Measured properties

formula, source, bulk modulus [GPa]
"Al (isothermal, 298 K)", experimental, 79
"SiC (F-43m, β (3C), from elastic constants, 298 K)", experimental, 211
Cu (typical value), experimental, 140
"KBr (Fm-3m, rock salt, adiabatic, from single-crystal constants, 298 K)", experimental, 15
SnO2, experimental, 205
"ZrC (polycrystal, cubic, 293 K)", experimental, 223
"Pu (Fm-3m, δ (fcc), 650 K)", experimental, 29
"Fe2O3 (R-3c, hematite, adiabatic)", experimental, 207
"ZnS (F-43m, cubic ZnS type, mean cation polyhedral modulus, equals crystal's by symmetry)", experimental, 76
"ZnS (cubic, from single-crystal elastic constants, 302 K)", experimental, 72
"CsBr (from single-crystal elastic constants, 286 K)", experimental, 16
"LuFe2O4 (P-1, powder, triclinic T1 low-pressure form, large uncertainty, ±38 GPa, 50 K)", experimental, 187
Te, experimental, 18
"SrSO4 (Pnma, celestine, adiabatic)", experimental, 82
"AgGaTe2 (I-42d, chalcopyrite)", experimental, 36
EuB6 (298 K), experimental, 157
NaCl, experimental, 27
"Ce0.8Lu0.2O1.9 (Fm-3m, powder, fluorite)", experimental, 203
"Ca3Fe2Si3O12 (andradite, garnet, adiabatic, 96 mol% andradite, 298 K)", experimental, 157
Ni (293 K), experimental, 185
Pb (approximate), experimental, 41
"SiO2 (hexagonal, Reuss value from single-crystal elastic constants, 873 K)", experimental, 57
"NaAlSi3O8 (P-1, low albite, pressure derivative 6, 298 K)", experimental, 54
"Fe2SiO4 (Pnma, olivine, adiabatic, Hill average of single-crystal constants, 298 K)", experimental, 138